Measured properties

composition	defect level above the valence band (experimental) [eV]
Si (lower Zn level, for Zn)	0.31
GaN (acceptor, approximate value, for Mg)	0.2
ZnSe (acceptor, for P)	0.68
Si (donor, for Pt)	0.32
Si (acceptor, for Au)	0.57
ZnSe (approximate optical threshold for hole excitation, M-centre, residual Cu in Mn-doped samples, for Cu)	0.7
GaSb (acceptor, substitutional on group III site, for Zn)	0.037
GaN (N site, approximate, for P)	0.29
Si ((111) face, 0/- level, amphoteric, at the (111) Si/SiO2 interface, not bulk, for P_b centre (trivalent Si dangling bond at Si/SiO2 interface))	0.8
Si (double donor, (+/++), for Si vacancy)	0.13
GaAs (shallow acceptor, for Zn)	0.031
Ge (electrically determined activation energy, irradiated compensated crystal, for divacancy)	0.08